Laboratory data

Cs (Im-3m, bcc, 293 K) by measurement -> resistivity 20.46 μΩ cm
Ta (polycrystal, 1473.2 K) by measurement -> resistivity 61.5 μΩ cm
Nb (polycrystal, annealed 1 hr at 1500 C, 99.9% purity, 298 K) by measurement -> resistivity 14.69 μΩ cm
Cr3C2 (298 K) by measurement -> resistivity 75.019 μΩ cm
Tl5Te3 (In5Bi3 type, electrical conductivity, 320 K) by measurement -> resistivity 370.4 μΩ cm
MoBe12 by measurement -> resistivity 20 μΩ cm
V1.992Cr0.008O3 (low-resistivity side of the transition, 353 K) by measurement -> resistivity 3000 μΩ cm
Tb (P63/mmc, hcp, 295 K) by measurement -> resistivity 110 μΩ cm
Fe3O4 (Fd-3m, inverse spinel, electrical conductivity, above Verwey transition, 300 K) by measurement -> resistivity 4000 μΩ cm
Pt (99.99% pure, 293 K) by measurement -> resistivity 9.83 μΩ cm
Cd (conductivity, rounded to integer) by measurement -> resistivity 7.14 μΩ cm
Dy (polycrystal, residual resistivity subtracted, 80 K) by measurement -> resistivity 26.6 μΩ cm